Experimental results

## Fe3O4 (magnetite, 1073 K)
Measured results
linear thermal expansion coefficient: 15 10⁻⁶/K

## Bi (293 to 373 K)
Measured results
linear thermal expansion coefficient: 15.3 10⁻⁶/K

## Si3N4 (ceramic, 800 K)
Measured results
linear thermal expansion coefficient: 3.2 10⁻⁶/K

## Ti (100 K)
Measured results
linear thermal expansion coefficient: 4.4 10⁻⁶/K

## ZnS (F-43m, sphalerite, 298 K)
Measured results
linear thermal expansion coefficient: 6 10⁻⁶/K

## C (graphite, approximate, in the basal plane, 273 K)
Measured results
linear thermal expansion coefficient: -1.4 10⁻⁶/K

## (Mn0.96Fe0.04)3(Zn0.5Ge0.5)N (antiperovskite, 316 to 386 K)
Measured results
linear thermal expansion coefficient: -25 10⁻⁶/K

## SiO2 (amorphous, 400 K)
Measured results
linear thermal expansion coefficient: 0.56 10⁻⁶/K

## Al2O3 (in the basal plane, 400 K)
Measured results
linear thermal expansion coefficient: 5.82 10⁻⁶/K

## ZrN (298 to 1673 K)
Measured results
linear thermal expansion coefficient: 8 10⁻⁶/K

## Cu (annealed wire, 293 K)
Measured results
linear thermal expansion coefficient: 17 10⁻⁶/K

## Ti2SnC (polycrystal, 211 MAX phase)
Measured results
linear thermal expansion coefficient: 10 10⁻⁶/K

## Al (99.996% purity, 293 K)
Measured results
linear thermal expansion coefficient: 23 10⁻⁶/K

## Fe (800 K)
Measured results
linear thermal expansion coefficient: 16.6 10⁻⁶/K

## Rh (powder, 1138 K)
Measured results
linear thermal expansion coefficient: 12.8 10⁻⁶/K

## Ce (700 K)
Measured results
linear thermal expansion coefficient: 7.6 10⁻⁶/K

## Fe (1000 K)
Measured results
linear thermal expansion coefficient: 16.6 10⁻⁶/K

## Si3N4 (fiber)
Measured results
linear thermal expansion coefficient: 3 10⁻⁶/K

## NbC (Fm-3m, NaCl type)
Measured results
linear thermal expansion coefficient: 6.2 10⁻⁶/K

## Pr0.85Sr0.15MnO3
Measured results
linear thermal expansion coefficient: 10.7 10⁻⁶/K

## AlN (ceramic, averaged over window operating temperatures)
Measured results
linear thermal expansion coefficient: 4.4 10⁻⁶/K

## CeC2 (298 K)
Measured results
linear thermal expansion coefficient: 10.8 10⁻⁶/K

## GdRu4P12 (Im-3, skutterudite, 150 to 300 K)
Measured results
linear thermal expansion coefficient: 5.4 10⁻⁶/K

## Cu (298 to 673 K)
Measured results
linear thermal expansion coefficient: 18.1 10⁻⁶/K

## Os (500 K)
Measured results
linear thermal expansion coefficient: 5.5 10⁻⁶/K

## S (orthorhombic, 273 to 373 K)
Measured results
linear thermal expansion coefficient: 90 10⁻⁶/K

## CdAu (800 K)
Measured results
linear thermal expansion coefficient: 20.6 10⁻⁶/K

## Lu2Si2O7 (thortveitite, type C, Ce-doped, along c)
Measured results
linear thermal expansion coefficient: 2 10⁻⁶/K

## LiCaAlF6 (trigonal, along c)
Measured results
linear thermal expansion coefficient: 3.6 10⁻⁶/K

## KH2PO4 (in the basal plane, 250 K)
Measured results
linear thermal expansion coefficient: 24.6 10⁻⁶/K

## Mo0.817W0.183 (provisional values, well-annealed alloy, 1800 K)
Measured results
linear thermal expansion coefficient: 8.2 10⁻⁶/K

## Fe (α (bcc), 273 to 373 K)
Measured results
linear thermal expansion coefficient: 12 10⁻⁶/K